Experiments find that Ni (polycrystal) has a transverse speed of sound of 2.98 km/s.
Experiments find that NiO (298 K) has a transverse speed of sound of 3.65 km/s.